Laboratory data

Researchers measured BaTiO3 (tetragonal-cubic transition) and found that its ferroelectric Curie temperature is 120 °C.

When Pb2Bi4Ti5O18 (ceramic, five-layer Aurivillius, solid-state reaction) is measured, the ferroelectric Curie temperature is 330 °C.

Researchers measured PbZn0.31Nb0.62Ti0.07O3 and found that its ferroelectric Curie temperature is 165 °C.

When Bi0.7Pb0.3Fe0.7Ti0.3O3 (perovskite, morphotropic phase boundary composition) is measured, the ferroelectric Curie temperature is 635 °C.

Researchers measured Na0.5Bi4.5Ti4O15 and found that its ferroelectric Curie temperature is 655 °C.

When K0.5Na0.5NbO3 (ceramic, orthorhombic perovskite, approximate, cubic-tetragonal transition) is measured, the ferroelectric Curie temperature is 410 °C.

Researchers measured K0.47Na0.53NbO3 and found that its ferroelectric Curie temperature is 428 °C.

Researchers measured BaTiO3 (ceramic, high purity, low porosity) and found that its ferroelectric Curie temperature is 130 °C.

Researchers measured Bi2NdTi1.5W0.5O9 (Cmc21, ceramic, orthorhombic Aurivillius m=2) and found that its ferroelectric Curie temperature is 165 °C.

When BiSI is measured, the ferroelectric Curie temperature is -160 °C.

Researchers measured Ba5TbTi3V7O30 (at 1 kHz) and found that its ferroelectric Curie temperature is 83 °C.

Researchers measured CaBi4Ti4O12 (ceramic, Aurivillius) and found that its ferroelectric Curie temperature is 800 °C.

When BaTiO3 (approximate; cubic to tetragonal) is measured, the ferroelectric Curie temperature is 120 °C.

When PbNb2O6 (orthorhombic, tungsten bronze related) is measured, the ferroelectric Curie temperature is 570 °C.

When Sr0.25Ba0.75Nb2O6 (tetragonal tungsten bronze, approximate, broad relaxor transition) is measured, the ferroelectric Curie temperature is 220 °C.

When K0.5Na0.5NbO3 (ceramic, perovskite, textured, F001 88%) is measured, the ferroelectric Curie temperature is 395 °C.

When Pb0.94La0.06(Zr0.65Ti0.35)0.985O3 (ceramic) is measured, the ferroelectric Curie temperature is 240 °C.

Researchers measured PbIn0.5Nb0.5O3 (perovskite) and found that its ferroelectric Curie temperature is 90 °C.

When Co3B7O13Cl (boracite) is measured, the ferroelectric Curie temperature is 350 °C.

When KTa0.62Nb0.38O3 (tetragonal perovskite, composition inferred from Curie point) is measured, the ferroelectric Curie temperature is 28 °C.

Researchers measured KTiOAsO4 and found that its ferroelectric Curie temperature is 861 °C.

Researchers measured LiNbO3 (lithium niobate type, approximate) and found that its ferroelectric Curie temperature is 1210 °C.

Researchers measured Pr2(MoO4)3 (β′, β′-β transition, metastable phase) and found that its ferroelectric Curie temperature is 235 °C.

Researchers measured Ba0.5Sr0.5TiO3 (perovskite) and found that its ferroelectric Curie temperature is -50 °C.

Researchers measured Sr2KNb5O15 (tungsten bronze) and found that its ferroelectric Curie temperature is 156 °C.

When Bi0.65K0.075Pb0.275Fe0.575Ti0.425O3 (ceramic, perovskite, rhombohedral and tetragonal phases coexist) is measured, the ferroelectric Curie temperature is 575 °C.

When K0.48Na0.52NbO3 (ceramic) is measured, the ferroelectric Curie temperature is 420 °C.

Researchers measured Na0.5K0.5NbO3 (ceramic, hot-pressed, ~99% dense) and found that its ferroelectric Curie temperature is 420 °C.

Researchers measured Cd2Nb2O7 and found that its ferroelectric Curie temperature is -88 °C.

When LiNbO3 (doped with 5.01 mol% Mg, congruent Li/Nb 0.946) is measured, the ferroelectric Curie temperature is 1200 °C.

When BaTiO3 (approximate, tetragonal-cubic transition) is measured, the ferroelectric Curie temperature is 120 °C.

When ((K0.5Na0.5)0.98Ag0.02(Nb0.96Sb0.04)O3)0.97((Bi0.5Na0.5)ZrO3)0.03 (ceramic, 001-textured, F001 98%) is measured, the ferroelectric Curie temperature is 265 °C.